Reported measurements

- URhGe (orthorhombic): magnetic order (experimental) ferromagnetic
- Li0.5Fe2.5O4 (spinel): magnetic order (experimental) ferrimagnetic
- Th6Mn23H30 (hydrogen content approximate): magnetic order (experimental) ferromagnetic
- Mn1.05Fe1.95O4: magnetic order (experimental) ferrimagnetic
- YBa2Cu3O6 (tetragonal, insulating phase, oxygen content 6+x with x < 0.4): magnetic order (experimental) antiferromagnetic
- KCrF3 (A-type, weak ferromagnetism from canting): magnetic order (experimental) antiferromagnetic
- Fe2N (ζ): magnetic order (experimental) antiferromagnetic
- NdBa2Cu3O6.94 (rare-earth sublattice): magnetic order (experimental) antiferromagnetic
- YBa2Cu3O6.4: magnetic order (experimental) antiferromagnetic
- GdCo3: magnetic order (experimental) ferrimagnetic
- Sr2IrO4 (canted moments, weak ferromagnetic component): magnetic order (experimental) antiferromagnetic
- BaV10O15 (Pbca): magnetic order (experimental) antiferromagnetic
- UPdSn (P63mc, GaGeLi type): magnetic order (experimental) antiferromagnetic
- SmFe(CN)6(H2O)4 (orthorhombic): magnetic order (experimental) ferrimagnetic
- SmNiO3 (perovskite): magnetic order (experimental) antiferromagnetic
- KCoF3 (tetragonal perovskite): magnetic order (experimental) antiferromagnetic
- Fe2O3 (hematite, canted spins, weak net moment): magnetic order (experimental) antiferromagnetic
- Er0.187Ho0.813Rh4B4 (reentrant superconductor, zero field): magnetic order (experimental) ferromagnetic
- Pt0.49Mn0.51 (film): magnetic order (experimental) antiferromagnetic
- Pt2MnGa: magnetic order (experimental) antiferromagnetic
- NaTbMnWO6 (P21): magnetic order (experimental) antiferromagnetic
- Pr2NiMnO6 (P21/c, ceramic, monoclinic double perovskite): magnetic order (experimental) ferromagnetic
- Cr0.9063Al0.0437Mo0.05 (polycrystal, commensurate spin-density wave): magnetic order (experimental) antiferromagnetic
- UNiSi2: magnetic order (experimental) ferromagnetic